Experimental results

Q: What Schottky barrier for electrons has been measured for Si (type-A epitaxial interface, with NiSi2)?
A: 0.63 eV.

Q: What Schottky barrier for electrons has been measured for ZnO ((000-1) face, O-polar, ideality factor 1.36, with Ir)?
A: 0.64 eV.

Task: give the experimental result for Si (n-type, with Al).
Answer: Schottky barrier for electrons 0.6 eV

Q: What Schottky barrier for electrons has been measured for Hg0.3Cd0.7Te ((111) face, air-exposed surface, with Sb, 293 K)?
A: 0.72 eV.

Q: What Schottky barrier for electrons has been measured for SiC (P63mc, 6H, n-type, contact deposited at 900 C, with WC, 398 K)?
A: 0.89 eV.

Q: What Schottky barrier for electrons has been measured for SiC (P63mc, 4H, W2C formed by annealing W above 1000 C, with W2C)?
A: 0.94 eV.

Task: give the experimental result for Si (lightly doped n-type, with PtSi).
Answer: Schottky barrier for electrons 0.85 eV

Q: What Schottky barrier for electrons has been measured for Si ((001) face, n-type, non-uniform junction, with PtSi)?
A: 0.88 eV.

Task: give the experimental result for AgCl (evaporated Ag contact, photoelectric threshold and Fowler analysis, with Ag).
Answer: Schottky barrier for electrons 1.1 eV

Q: What Schottky barrier for electrons has been measured for Si (n-type, approximate, with PtSi)?
A: 0.89 eV.

Q: What Schottky barrier for electrons has been measured for ZnO ((11-20) face, oxygen plasma treated, ideality factor 1.5, with Ag)?
A: 0.84 eV.

Q: What Schottky barrier for electrons has been measured for Si (with Ag, 300 K)?
A: 0.78 eV.

Task: give the experimental result for GaAs ((110) face, n-type, AC surface, with Au, 300 K).
Answer: Schottky barrier for electrons 0.9 eV

Task: give the experimental result for PbO (with Pd, 300 K).
Answer: Schottky barrier for electrons 0.96 eV

Q: What Schottky barrier for electrons has been measured for SiO2 (amorphous, film, photoelectric threshold, metal into oxide, with Cr, 300 K)?
A: 3.6 eV.

Q: What Schottky barrier for electrons has been measured for SiC (4e+15 carriers per cm³, 4H, n-type epilayer, contact annealed at 500 C, ideality factor 1.021, with Mo, 298 K)?
A: 1.36 eV.